composition & method & band gap [eV] \\
\hline
Bi0.88Sb0.12 & experiment & 0.01 \\
SmTe (Fm-3m, cubic, 4f-5d transition) & experiment & 0.63 \\
TaS3 (orthorhombic, Peierls (CDW) gap, low-temperature state below 215 K, resistivity vs temperature) & experiment & 0.14 \\
GaN (P63mc, film, wurtzite, A gap, strain-free value, spectroscopic ellipsometry, 298 K) & experiment & 3.45 \\